AuAl2 is metallic, so its band gap is 0 eV.

The band gap of AgInO2 is approximately 1.92 eV.